Experimental results

## YBa2Cu3O7 (oxygen-deficient)
Experimental results
superconducting temperature: 92.4 K

## Bi2Sr2CaCu2O8 (polycrystal, 2212, midpoint, melt processed, before irradiation)
Experimental results
superconducting temperature: 85.7 K

## Nb3S4 (P63/m)
Experimental results
superconducting temperature: 4 K

## Y0.999Gd0.001Ba2Cu3O7.0 (powder, slowly cooled from 650 C)
Experimental results
superconducting temperature: 90 K